Experimental results

Y3Al5O12 (garnet, specific gravity) by measurement -> density 4.55 g/cm³
Ba2Fe14O22 (Y-type hexagonal ferrite) by measurement -> density 5.39 g/cm³
CuAgSe (eucairite) by measurement -> density 7.887 g/cm³
Ca75Al25 (amorphous) by measurement -> density 1.8 g/cm³
NH4Fe(SO4)2(H2O)12 (alum) by measurement -> density 1.72 g/cm³
LiEr3GeS7 (hexagonal, X-ray density) by measurement -> density 5.683 g/cm³
Pt (technically pure, 298 K) by measurement -> density 21.628 g/cm³
Gd3Ga5O12 (Ia-3d, garnet, Nd-doped laser crystal) by measurement -> density 7.1 g/cm³
Bi2Te3 (hexagonal, 298 K) by measurement -> density 7.74 g/cm³
Mn2Ga2S5 (trigonal) by measurement -> density 3.73 g/cm³
Ni55Fe11Mn7Ga27 (polycrystal, spark plasma sintered, about 99% dense, nominal composition) by measurement -> density 8.4 g/cm³
SrSO4 (Pnma, celestite, specific gravity) by measurement -> density 4 g/cm³
ZrO2 (P21/c, polycrystal, monoclinic, extrapolated to zero porosity) by measurement -> density 5.71 g/cm³
Mn(H2O)6Th(NO3)6(H2O)2 (P21/c) by measurement -> density 2.5 g/cm³
Be2SiO4 (R-3, phenakite, measured specific gravity) by measurement -> density 2.98 g/cm³
Na2B4O7(H2O)10 (borax, given as specific gravity) by measurement -> density 1.7 g/cm³